Task: give the experimental result for Rb2CO3 (298 K).
Answer: standard entropy 181 J/(mol K)

Task: give the experimental result for MnF2 (298 K).
Answer: standard entropy 93 J/(mol K)

Q: What standard entropy has been measured for WS2 (hexagonal, 298 K)?
A: 65 J/(mol K).

Task: give the experimental result for Na2CO3 (α, 298 K).
Answer: standard entropy 135 J/(mol K)

Task: give the experimental result for Pb2V2O7 (298 K).
Answer: standard entropy 274 J/(mol K)

Q: What standard entropy has been measured for BiNbO4 (298.15 K)?
A: 148 J/(mol K).

Q: What standard entropy has been measured for CaCO3 (298.15 K)?
A: 93 J/(mol K).

Task: give the experimental result for BaO (298.15 K).
Answer: standard entropy 72 J/(mol K)

Task: give the experimental result for NH4Al(SO4)2 (298 K).
Answer: standard entropy 216 J/(mol K)

Task: give the experimental result for Na2S2O3 (298 K).
Answer: standard entropy 155 J/(mol K)

Q: What standard entropy has been measured for AsI3 (298 K)?
A: 213 J/(mol K).

Q: What standard entropy has been measured for Fe4.60Ni4.54S8 (pentlandite, 298 K)?
A: 475 J/(mol K).

Task: give the experimental result for BaO (298 K).
Answer: standard entropy 72 J/(mol K)

Q: What standard entropy has been measured for FeCl2 (298 K)?
A: 118 J/(mol K).

Q: What standard entropy has been measured for CrO2 (298 K)?
A: 51 J/(mol K).

Q: What standard entropy has been measured for PuOCl (derived from reaction data, 298 K)?
A: 106 J/(mol K).

Q: What standard entropy has been measured for B (amorphous, 298.15 K)?
A: 7 J/(mol K).

Task: give the experimental result for Mg(NO3)2 (298 K).
Answer: standard entropy 164 J/(mol K)

Q: What standard entropy has been measured for NbBr5 (298 K)?
A: 259 J/(mol K).

Task: give the experimental result for CaCl2 (Pnnm, orthorhombic C35, 298 K).
Answer: standard entropy 114 J/(mol K)

Task: give the experimental result for AlBr3 (monoclinic, 298 K).
Answer: standard entropy 180 J/(mol K)

Q: What standard entropy has been measured for VCl2 (298.15 K)?
A: 97 J/(mol K).

Q: What standard entropy has been measured for MgI2 (298 K)?
A: 130 J/(mol K).

Task: give the experimental result for SiO2 (α, 298 K).
Answer: standard entropy 42 J/(mol K)

Task: give the experimental result for Cr (298 K).
Answer: standard entropy 24 J/(mol K)

Q: What standard entropy has been measured for Ca2Mg5Si8O22(OH)2 (C2/m, tremolite, 298 K)?
A: 550 J/(mol K).

Q: What standard entropy has been measured for As (α (grey, rhombohedral), 298 K)?
A: 35 J/(mol K).

Q: What standard entropy has been measured for HgSe (α, second-law evaluation, 298.15 K)?
A: 94 J/(mol K).

Q: What standard entropy has been measured for HgO (orthorhombic)?
A: 70 J/(mol K).

Q: What standard entropy has been measured for Na2CO3?
A: 139 J/(mol K).

Task: give the experimental result for S (orthorhombic, 298 K).
Answer: standard entropy 32 J/(mol K)

Q: What standard entropy has been measured for NaN3 (298.15 K)?
A: 97 J/(mol K).